compound	monoclinic angle β (measured) [°]
Pb3O2(SO4) (α)	102.4
Ag2In2SiSe6 (monoclinic)	109.29
S6N4(SO3F)2	102.44
Fe1.8Mn0.8Ca0.4(PO4)2 (graftonite)	98.9
Ho4Al2O9	108.1
WO3 (γ (monoclinic), phase stable 17 to 320 C)	90.893
KCrO3Cl (powder)	91.33
Fe8Ge3O18	101.8
Ru(SO3H)2(NH3)4 (trans isomer)	96.32
K2Sn4Se8 (monoclinic)	96.26
Pr2(SO4)3(H2O)8 (monoclinic)	102.8
(NH4)3HP2O7	111
SmFeO3 (distorted perovskite, pseudo-monoclinic perovskite subcell; true cell orthorhombic)	92
Li2MnO3 (monoclinic C2/m)	109.22
CaNa4(P3O9)2	94.65
Na2Mg3Al2Si8O22(OH)2 (glaucophane)	103.59
Li2MnSiO4 (P2_1/n)	90.99
CuF2(H2O)2 (298 K)	99.65
KAl(HP3O10) (monoclinic)	120.84
Cr(NH3)2(H2O)2(HP2O7)(H2O)2	105.09
Sb5O7I (6MA2 (epsilon))	120.1
Lu2O3 (B-type)	100.22
Li0.9Mo6O17	90.61
Ca2Al4Si12O32(H2O)10 (powder, goosecreekite)	105.71
BaAl3(PO4)(PO3OH)(OH)6 (gorceixite)	125.21
Ca(B(OH)4)2(H2O)2 (hexahydroborite)	104.21
SrS2O3(H2O)5 (monoclinic)	107.53
Tb4(SiS4)3 (monoclinic)	102.76
H2O (ice V, data reduced to 1 atm, 110 K)	109.2
CaAl2Si2O8 (monoclinic (pseudo-hexagonal))	92.05
KAlP2O7 (monoclinic)	106.69
K0.05MoO2 (polycrystal, monoclinic MoO2 type, nominal K content, oxygen-deficient (delta unspecified))	120.91